Experimental results

composition, source, hole mobility [m²/(V s)]
"Ge (p-type, 300 K)", experimental, 0.18
"PbTe (3.6e+18 carriers per cm³, p-type, Ag-doped, Hall, 77 K)", experimental, 1.4